Experimental results

As measured, Cd (P63/mmc, hcp, 73 K) is found to have a resistivity of 1.66 μΩ cm.
Po (α, 273 K) was studied experimentally, and its resistivity equals 40 μΩ cm.
Cu0.970Pd0.030 (polycrystal, 95 wt% Cu, 293 K) was studied experimentally, and its resistivity equals 4.35 μΩ cm.
As measured, Sm is found to have a resistivity of 94.3 μΩ cm.
Zn (in the basal plane) was studied experimentally, and its resistivity equals 5.86 μΩ cm.
As measured, LaS1.376 (cation-deficient R3-xS4 phase, metallic conduction, 323 K) is found to have a resistivity of 600 μΩ cm.
As measured, Al65Cu20Co15 (decagonal quasicrystal, along periodic axis, along c, 298 K) is found to have a resistivity of 39 μΩ cm.
Ti (α, 298 K) was studied experimentally, and its resistivity equals 48 μΩ cm.
Pt0.892Rh0.108 (6 wt% Rh) was studied experimentally, and its resistivity equals 17.5 μΩ cm.
As measured, Ag0.597Pd0.403 (polycrystal, 350 K) is found to have a resistivity of 21.6 μΩ cm.
Cu (conductivity, standard annealed copper, 293 K) was studied experimentally, and its resistivity equals 1.72 μΩ cm.
Cu0.046Ni0.954 (5 wt% Cu, 293 K) was studied experimentally, and its resistivity equals 12.5 μΩ cm.
Al (listed as dc conductivity, 298 K) was studied experimentally, and its resistivity equals 2.86 μΩ cm.
Ru (273 K) was studied experimentally, and its resistivity equals 7.16 μΩ cm.
As measured, Cu (polycrystal, annealed, 99.95% electrolytic tough pitch, 293 K) is found to have a resistivity of 1.7 μΩ cm.
As measured, SNBr0.25 (conductivity, average of six copper-colored crystals, along b, 298 K) is found to have a resistivity of 50 μΩ cm.
As measured, Pb (588 K) is found to have a resistivity of 49.8 μΩ cm.
V (polycrystal, 573.2 K) was studied experimentally, and its resistivity equals 38 μΩ cm.
As measured, Bi (rhombohedral) is found to have a resistivity of 111 μΩ cm.
As measured, Pt0.823Ir0.177 is found to have a resistivity of 28.8 μΩ cm.
Au0.92Zn0.08 (disordered solid solution) was studied experimentally, and its resistivity equals 9.09 μΩ cm.
As measured, Fe0.942Si0.058 (Fe-3 wt% Si lamination) is found to have a resistivity of 50 μΩ cm.
As measured, Fe (conductivity, very pure, soft, annealed, 195 K) is found to have a resistivity of 5.319 μΩ cm.
W2B5 (hexagonal) was studied experimentally, and its resistivity equals 39 μΩ cm.
TiN (bulk) was studied experimentally, and its resistivity equals 25 μΩ cm.
As measured, Au0.057Pd0.943 (300 K) is found to have a resistivity of 14.2 μΩ cm.
Cs (Im-3m, bcc, 293 to 298 K) was studied experimentally, and its resistivity equals 21 μΩ cm.
Zn (pure, 373 K) was studied experimentally, and its resistivity equals 7.943 μΩ cm.
Nb (zone-melted, 273 K) was studied experimentally, and its resistivity equals 12.7 μΩ cm.
As measured, YBa2Cu4O8 (along c, 300 K) is found to have a resistivity of 10000 μΩ cm.
As measured, Re (electrical conductivity, 273 K) is found to have a resistivity of 18.9 μΩ cm.
Cu0.805Zn0.195 (293 K) was studied experimentally, and its resistivity equals 5.25 μΩ cm.